composition & method & monoclinic angle β [°] \\
\hline
ClF3 (monoclinic, 173 K) & experiment & 96.05 \\